Laboratory data

composition, source, Néel temperature [K]
Mn3Ge2 (weakly ferromagnetic below 160 K), experimental, 290
"PrBa2Cu3O7 (orthorhombic, Pr sublattice ordering)", experimental, 17.5
CeRh2Si2 (upper of two antiferromagnetic transitions), experimental, 36